Reported measurements

Ba3(PO4)2 (approximate) was studied experimentally, and its melting point equals 1725 °C. As measured, Rb7Cr6F25 (incongruent) is found to have a melting point of 906 °C. As measured, Pa is found to have a melting point of 1570 °C. As measured, LiClO3(H2O)0.5 is found to have a melting point of 65 °C. As measured, ZrC (approximate) is found to have a melting point of 3500 °C. As measured, AgI (β (cubic)) is found to have a melting point of 558 °C. BaNb2O6 was studied experimentally, and its melting point equals 1459 °C. Au was studied experimentally, and its melting point equals 1061 °C. As measured, TlBiTe2 is found to have a melting point of 535 °C. H2SO4(H2O)2 (congruent) was studied experimentally, and its melting point equals -39.51 °C. As measured, MoSi2 (congruent) is found to have a melting point of 2020 °C. As measured, Zn4(BO2)6S (sodalite, cubic, incongruent) is found to have a melting point of 1070 °C. Li (β bcc) was studied experimentally, and its melting point equals 180.7 °C. As measured, Na4Nb3Cl12 (incongruent) is found to have a melting point of 704 °C. As measured, ScB2 is found to have a melting point of 2250 °C. Tl2SiS3 (congruent) was studied experimentally, and its melting point equals 580 °C. As measured, Cs (Im-3m, bcc) is found to have a melting point of 29.7 °C. Li2B4O7 was studied experimentally, and its melting point equals 930 °C. As measured, USn3 (incongruent, peritectic decomposition) is found to have a melting point of 1350 °C. As measured, LiBO2(H2O)8 (congruent, octahydrate) is found to have a melting point of 47 °C. Cd3Ga2S6 (congruent) was studied experimentally, and its melting point equals 960 °C. H2S2O7 was studied experimentally, and its melting point equals 35.22 °C. NiSi2 (approximate) was studied experimentally, and its melting point equals 990 °C. As measured, NiSi2 is found to have a melting point of 992 °C.